Experimental results

- Mg (extrapolated to 0 K, 0 K): bulk modulus (measured) 36.9 GPa
- MgO (adiabatic, 77.35 K): bulk modulus (measured) 164.58 GPa
- Si: bulk modulus (measured) 99.23 GPa
- Co79Al10W11 (Pm-3m, L12, Hill average of measured single-crystal constants, 5 K): bulk modulus (measured) 205 GPa
- Na2CsC60 (orthorhombic polymer): bulk modulus (measured) 28.9 GPa
- NaCl (Fm-3m, rock salt, approximate value): bulk modulus (measured) 24 GPa
- CoO (Fm-3m, rock salt, from stiffness constants): bulk modulus (measured) 185.1 GPa
- BaFe1.6Cr0.4As2 (tetragonal, Birch-Murnaghan fit with B0' = 4.0, 298 K): bulk modulus (measured) 46.5 GPa